Measured properties

## TiC
Experimental results
elastic constant C44: 178.8 GPa

## N2 (Pa-3, α, 10 K)
Experimental results
elastic constant C44: 1.35 GPa

## Mg (hexagonal, adiabatic, 298 K)
Experimental results
elastic constant C44: 16.39 GPa

## Zr (P63/mmc, hcp, 673 K)
Experimental results
elastic constant C44: 27 GPa

## Pb0.8513Tl0.1487 (77 K)
Experimental results
elastic constant C44: 17.33 GPa

## KCN
Experimental results
elastic constant C44: 1.5 GPa

## Al (cubic, 298 K)
Experimental results
elastic constant C44: 28.5 GPa

## SiO2 (α-quartz, 298 K)
Experimental results
elastic constant C44: 58.2 GPa

## Y3Fe5O12 (298 K)
Experimental results
elastic constant C44: 76.6 GPa

## LiF (Fm-3m, rocksalt)
Experimental results
elastic constant C44: 63.2 GPa

## Cu (cubic)
Experimental results
elastic constant C44: 75.2 GPa

## CdGeAs2 (tetragonal, 298 K)
Experimental results
elastic constant C44: 42.1 GPa

## CsI (298 K)
Experimental results
elastic constant C44: 6.36 GPa

## Ni (fcc)
Experimental results
elastic constant C44: 125 GPa

## Al (cubic)
Experimental results
elastic constant C44: 28.4 GPa

## AgCl
Experimental results
elastic constant C44: 6.24 GPa

## GaAs (F-43m, β-ZnS type, 298 K)
Experimental results
elastic constant C44: 59.44 GPa

## Ni (low reliability, 80 K)
Experimental results
elastic constant C44: 130.9 GPa

## Ge (300 K)
Experimental results
elastic constant C44: 67.7 GPa

## NaI (295 K)
Experimental results
elastic constant C44: 7.4 GPa

## ZnS (F-43m, sphalerite, 298 K)
Experimental results
elastic constant C44: 44.6 GPa

## KAl0.545Cr0.455(SO4)2(H2O)12 (298 K)
Experimental results
elastic constant C44: 7.8 GPa

## Si3N4 (β, whiskers)
Experimental results
elastic constant C44: 124 GPa

## RbCl (Fm-3m, B1, adiabatic, 298 K)
Experimental results
elastic constant C44: 4.75 GPa

## Pd (cubic, 300 K)
Experimental results
elastic constant C44: 71.73 GPa

## Mg1.8Fe0.2SiO4 (olivine, 300 K)
Experimental results
elastic constant C44: 63.72 GPa

## GaP (293 K)
Experimental results
elastic constant C44: 71.6 GPa

## FeSO4(H2O)7 (monoclinic, unique axis along z)
Experimental results
elastic constant C44: 6.4 GPa

## SiC (α)
Experimental results
elastic constant C44: 169 GPa

## Zn (P63/mmc, hcp, 295 K)
Experimental results
elastic constant C44: 38.8 GPa

## InSb
Experimental results
elastic constant C44: 30 GPa

## H2O (hexagonal ice, 257 K)
Experimental results
elastic constant C44: 3.09 GPa